Na (Im-3m, bcc, self-diffusion, for Na) by measurement -> diffusion prefactor D0 0.24 cm²/s
Al (Fm-3m, fcc, for H) by measurement -> diffusion prefactor D0 0.21 cm²/s
ZnS (0.5 atm sulfur vapor; initially wurtzite crystal, preannealed in Zn vapor, probably transformed to zincblende, for S, 973 to 1164 K) by measurement -> diffusion prefactor D0 700000 cm²/s
Si (for As) by measurement -> diffusion prefactor D0 0.32 cm²/s
Ta (below -75 C, dilute H, for H) by measurement -> diffusion prefactor D0 2e-06 cm²/s
Mo0.8W0.2 (polycrystal, for Mo, 1673 to 2673 K) by measurement -> diffusion prefactor D0 146 cm²/s
GaAs (low Si concentration, Si3N4 cap, for Si) by measurement -> diffusion prefactor D0 5.03 cm²/s
Zr (Im-3m, β, for N, 1193 to 1913 K) by measurement -> diffusion prefactor D0 0.015 cm²/s
U0.9Zr0.1 (γ, interdiffusion, for Zr, 1223 to 1348 K) by measurement -> diffusion prefactor D0 0.00095 cm²/s
Si (substitutional mechanism, for B) by measurement -> diffusion prefactor D0 25 cm²/s
Fe (γ, dilute solution, for S, 1473 to 1623 K) by measurement -> diffusion prefactor D0 2.42 cm²/s
Ni (chemical diffusion, dilute solute, for C, 1123 to 1373 K) by measurement -> diffusion prefactor D0 0.366 cm²/s
Mo (Im-3m, bcc, for N) by measurement -> diffusion prefactor D0 0.003 cm²/s
Ta (Im-3m, bcc, dilute limit, for D) by measurement -> diffusion prefactor D0 0.00038 cm²/s
PbTe (2e+18 carriers per cm³, p-type, for Sb, 803 to 1073 K) by measurement -> diffusion prefactor D0 0.049 cm²/s
U0.5Zr0.5 (γ, interdiffusion, for Zr, 1223 to 1348 K) by measurement -> diffusion prefactor D0 8e-05 cm²/s
Fe (Im-3m, bcc, tracer diffusivity in ferrite, for C) by measurement -> diffusion prefactor D0 0.0062 cm²/s
Se (hexagonal, for Se, in the basal plane, 425 to 488 K) by measurement -> diffusion prefactor D0 100 cm²/s
Ni75.1Al24.9 (Pm-3m, L1_2, for Mo) by measurement -> diffusion prefactor D0 2300000 cm²/s
Si (concentration dependence not taken into account, for In, 1378 to 1633 K) by measurement -> diffusion prefactor D0 16.5 cm²/s
NaCl (intrinsic region, for Na) by measurement -> diffusion prefactor D0 3.1 cm²/s
V (Im-3m, bcc, for V) by measurement -> diffusion prefactor D0 0.4 cm²/s
Al0.9877Cu0.0123 (polycrystal, for Zn, 714 to 872 K) by measurement -> diffusion prefactor D0 0.28 cm²/s
W (chemical diffusion, 0-300 torr N2, for N, 1673 to 2473 K) by measurement -> diffusion prefactor D0 0.0024 cm²/s
Ag2S (for S) by measurement -> diffusion prefactor D0 0.237 cm²/s
GaAs (anomalous diffusion, for Cu, 373 to 773 K) by measurement -> diffusion prefactor D0 0.03 cm²/s
NiAl2O4 (spinel, for Cr) by measurement -> diffusion prefactor D0 0.0012 cm²/s
CdTe (Bridgman-grown, independent of Cd pressure, for Co) by measurement -> diffusion prefactor D0 3.8e-08 cm²/s
Fe (γ, for S, 1208 to 1298 K) by measurement -> diffusion prefactor D0 0.5 cm²/s
NaCl (intrinsic, above 820 K, for Na) by measurement -> diffusion prefactor D0 3.3 cm²/s
Nb (for H, 120 to 300 K) by measurement -> diffusion prefactor D0 9e-05 cm²/s
Cu (self-diffusion, for Cu) by measurement -> diffusion prefactor D0 0.3 cm²/s